Experimental results

compound	valence band width (experimental) [eV]
GaSb (F-43m, zincblende, bottom edge of valence-band spectrum, uncorrected for broadening)	11.9
Al2O3 (γ, width at half maximum)	9.1
RbI	3.1